Reported measurements

By experiment, one obtains for MoTe2 (semiconducting, indirect, bulk) a band gap of 0.83 eV.